| formula | thermal conductivity [W/(m K)], lab-measured |
|---|---|
| CaF2 (Fm-3m, fluorite) | 9.71 |
| Fe | 68 |
| CaCO3 (R-3c, calcite, at Earth-surface temperature) | 3.3 |
| ZrC0.718 (293 K) | 9.41 |
| CaMgSi2O6 (diopside) | 4.933 |
| Al2O3 (sapphire, along c, 150 K) | 155 |
| AlSb (undoped, 298 K) | 60 |
| Si3N4 (ceramic, hot pressed, 373 K) | 17.5 |
| Al2O3 (ceramic, 1873 K) | 5.86 |
| Zn (P63/mmc, hcp, 673 K) | 96 |
| S (rhombic, 73 K) | 0.658 |
| Cu2GeS3 (H.T., 300 K) | 1.2 |
| Ge (673 K) | 24.44 |
| U (103 K) | 22 |
| Lu (smoothed by polynomial fit, 298 K) | 16.413 |
| TiN (ceramic, 298 K) | 19.25 |
| I2 (representative value, 300 K) | 0.44 |
| Al67.7Pd23.2Re9.1 (icosahedral quasicrystal, 298 K) | 0.86 |
| SiC (cubic) | 120 |
| Cu (approximate value, 293 K) | 370 |
| Co (77 K) | 205 |
| SiC (300 K) | 210 |
| Mo (400 K) | 134 |
| Bi0.52Sb1.48Te3 (polycrystal, lattice part, p-type, doped with 0.01 wt% Pb, sintered and pressed, 298 K) | 0.876 |
| Os (273 K) | 88 |
| CePO4 (P21/c, monazite, 773 K) | 1.81 |
| U (293 K) | 24.2 |
| Mo (2000 K) | 90 |
| Ag (Fm-3m, fcc) | 431 |
| Cd (polycrystal, 173 K) | 97 |
| Ba8Ga16Si30 (type I clathrate, total, 298 K) | 1.55 |
| LiAlO2 (γ, 773 K) | 2.4 |